[experimental] Ho5B2C6 (tetragonal): unit cell = a = 7.981 Å, c = 11.561 Å
[experimental] KFe3(SO4)2(OH)6 (jarosite, synthetic): unit cell = a = 7.288 Å
[experimental] V2Zr (Fd-3m, C15): unit cell = a = 7.439 Å
[experimental] TlI (Pm-3m, CsCl type, 298 K): unit cell = a = 4.2 Å
[experimental] Bi6Zn2Nb4O21 (film, orthorhombic, fired at 750 °C): unit cell = a = 7.18 Å, b = 7.59 Å, c = 10.58 Å
[experimental] Ti0.77Pt0.23 (Pm-3n, A15): unit cell = a = 5.028 Å
[experimental] TmOF (R-3m, rhombohedral, hexagonal axes): unit cell = a = 3.758 Å, c = 18.71 Å
[experimental] ZrC (cubic close-packed): unit cell = a = 4.696 Å